Laboratory data

HgBa2Ca2Cu3O8 (zero pressure) | measured | superconducting temperature 133 K
Tl2Ba2CaCu2O8 (film, epitaxial, MOCVD precursor annealed in Tl2O) | measured | superconducting temperature 105 K
NbC (Fm-3m, B1, near-stoichiometric, C/Nb 0.98-1.00) | measured | superconducting temperature 11 K
Nb0.992Co0.008 | measured | superconducting temperature 8.5 K
Rb3C60 (powder) | measured | superconducting temperature 29 K
PbMo6Se8 (R-3, Chevrel phase, rhombohedral) | measured | superconducting temperature 3.6 K
Pr1.83Ce0.17CuO4 (electron-doped, slightly oxygen-deficient (O4-delta, delta unspecified)) | measured | superconducting temperature 13 K
Tl2Ba2CuO6 (Tl2201, optimally doped) | measured | superconducting temperature 85 K